- K2CO3: melting point (experimental) 895 °C
- UNi5: melting point (experimental) 1300 °C
- TiAl: melting point (experimental) 1460 °C
- Sr: melting point (experimental) 789 °C
- Ca (bcc): melting point (experimental) 843 °C
- NaSCN: melting point (experimental) 310 °C
- KNO2: melting point (experimental) 437 °C
- TaC: melting point (experimental) 3880 °C
- FePO4 (congruent): melting point (experimental) 1240 °C
- P (P4 molecular solid): melting point (experimental) 44 °C
- KN3 (in vacuum): melting point (experimental) 350 °C
- PuAl3 (incongruent): melting point (experimental) 1220 °C
- HNF2 (solid): melting point (experimental) -116 °C
- Mg (powder, onset on heating, 99.8% Mg): melting point (experimental) 645 °C
- Ag (cubic): melting point (experimental) 962 °C
- Gd3Sc2Ga3O12 (Nd-doped laser crystal): melting point (experimental) 1850 °C
- H2S2: melting point (experimental) -90 °C
- CaCN2 (hexagonal, approximate): melting point (experimental) 1340 °C
- KI (cubic): melting point (experimental) 681 °C
- Cu3P (P-3c1): melting point (experimental) 1030 °C
- Pb8O2(SO4)(Si4O13) (monoclinic, congruent): melting point (experimental) 785 °C
- TiNb2O7: melting point (experimental) 1480 °C
- KAg4I5 (incongruent): melting point (experimental) 263 °C
- Ga (β-Ga, metastable phase): melting point (experimental) -16 °C